Laboratory data

Task: give the experimental result for Fe (773 K).
Answer: linear thermal expansion coefficient 16 10⁻⁶/K

Task: give the experimental result for BN (P63mc, w-BN (wurtzite), along c, 573 K).
Answer: linear thermal expansion coefficient 2.6 10⁻⁶/K

Q: What linear thermal expansion coefficient has been measured for Mn (α, 980 K)?
A: 49 10⁻⁶/K.

Task: give the experimental result for CaZr4(PO4)6 (ceramic, NZP type, bulk, 302 to 1273 K).
Answer: linear thermal expansion coefficient 0.25 10⁻⁶/K

Q: What linear thermal expansion coefficient has been measured for NbC?
A: 6.7 10⁻⁶/K.

Q: What linear thermal expansion coefficient has been measured for BeO (hexagonal, in the basal plane, 293 to 1073 K)?
A: 8.5 10⁻⁶/K.

Task: give the experimental result for W (fibre, 373 K).
Answer: linear thermal expansion coefficient 4.3 10⁻⁶/K

Task: give the experimental result for Cr (Im-3m, bcc, 298 K).
Answer: linear thermal expansion coefficient 6.5 10⁻⁶/K

Q: What linear thermal expansion coefficient has been measured for Zn (hexagonal, in the basal plane, 293 to 673 K)?
A: 16 10⁻⁶/K.

Q: What linear thermal expansion coefficient has been measured for Ti (373 to 673 K)?
A: 9.7 10⁻⁶/K.

Q: What linear thermal expansion coefficient has been measured for Ag2Se (α, 298 K)?
A: 35 10⁻⁶/K.

Q: What linear thermal expansion coefficient has been measured for BeO (ceramic)?
A: 7.6 10⁻⁶/K.

Q: What linear thermal expansion coefficient has been measured for Sn (Fd-3m, α (grey))?
A: 5.3 10⁻⁶/K.

Task: give the experimental result for Th (alpha, fcc, 473 to 948 K).
Answer: linear thermal expansion coefficient 12 10⁻⁶/K

Q: What linear thermal expansion coefficient has been measured for FeOOH (goethite, along a, 298 K)?
A: 14 10⁻⁶/K.

Q: What linear thermal expansion coefficient has been measured for ZrO2 (monoclinic, along c, 300 to 1032 K)?
A: 12 10⁻⁶/K.

Q: What linear thermal expansion coefficient has been measured for Zn (hcp, along c, 293 K)?
A: 62 10⁻⁶/K.

Task: give the experimental result for LiNbO3 (in the basal plane, 100 K).
Answer: linear thermal expansion coefficient 1.9 10⁻⁶/K

Task: give the experimental result for Sn (293 to 473 K).
Answer: linear thermal expansion coefficient 24 10⁻⁶/K

Q: What linear thermal expansion coefficient has been measured for Al0.9986Mo0.0014 (rapidly quenched foil, 0.5 wt% Mo, 293 K)?
A: 20 10⁻⁶/K.

Q: What linear thermal expansion coefficient has been measured for Na2CaTh(Si8O20) (cubic, 873 K)?
A: 6.4 10⁻⁶/K.

Q: What linear thermal expansion coefficient has been measured for Ga (A11)?
A: 18 10⁻⁶/K.

Q: What linear thermal expansion coefficient has been measured for Sb (trigonal, in the basal plane, 298 K)?
A: 8.2 10⁻⁶/K.

Task: give the experimental result for (NH4)2SO4 (mascagnite, along a, 298 K).
Answer: linear thermal expansion coefficient 33 10⁻⁶/K